- Ni (for Ni, 1173 to 1473 K): activation energy of diffusion (lab-measured) 70.1 kcal/mol
- Cu (for Ge, 923 to 1288 K): activation energy of diffusion (lab-measured) 44.76 kcal/mol
- Pb (for Pb): activation energy of diffusion (lab-measured) 28 kcal/mol
- UN (Fm-3m, polycrystal, rock-salt, nitrogen-rich UN(1+δ), for U, 1693 to 2103 K): activation energy of diffusion (lab-measured) 105 kcal/mol